Laboratory data

compound, source, unit cell
"CaIr2 (Fd-3m, C15)", lab-measured, a = 7.545 Å
NaLaSiO4 (hexagonal), lab-measured, "a = 11.03 Å, c = 8.98 Å"
"Pd2Sb (naldrettite, orthorhombic)", lab-measured, "a = 3.391 Å, b = 17.555 Å, c = 6.957 Å"
"CuS (P63/mmc, covellite)", lab-measured, "a = 3.794 Å, c = 16.351 Å"
"Fe4Al13 (film, monoclinic, phase in multiphase electrospark coating on steel)", lab-measured, "a = 15.403 Å, b = 8.134 Å, c = 12.473 Å"
"(SnSe)1.143VSe2 (film, misfit layer, VSe2 sublattice)", lab-measured, a = 3.414 Å
"GaSb (F-43m, zinc blende)", lab-measured, a = 6.118 Å
"Yb3Fe5O12 (Ia-3d, garnet)", lab-measured, a = 12.302 Å